Experimental results

compound, source, transverse speed of sound [km/s]
"Na0.5K0.5NbO3 (poled, 90° cut)", lab-measured, 3.1
"TeO2 (P41212, paratellurite, polarised along [-101], along [101])", lab-measured, 2.08
"AlPO4 (berlinite, quasi-shear, polarised along [001], along [100], 293 K)", lab-measured, 4.337
"KMg3AlSi3O10(OH)2 (phlogopite, displacement along [100]; density 2.80 g/cm3, along [011])", lab-measured, 3.66
KAl3Si3O10(OH)2 (muscovite), lab-measured, 3.41
"PbF2 (Fm-3m, fluorite, Hill average of single-crystal constants, 298 K)", lab-measured, 1.7
"NH4Br (solid, along [111], 293 K)", lab-measured, 2.08
"CdTe (F-43m, zincblende, piezoelectrically active TA mode, along [110])", lab-measured, 1.87
"CdTe (along [100], 293 K)", lab-measured, 1.87
"Cu0.706Zn0.294 (70/30 brass, isotropic)", lab-measured, 2.1
BaTiO3, lab-measured, 2.9
SrSO4 (celestite), lab-measured, 2.33